Laboratory data

formula	Young's modulus (experimental) [GPa]
Dy (hcp)	63.2
ThO2 (ceramic, extrapolated to zero porosity from porous sintered samples)	261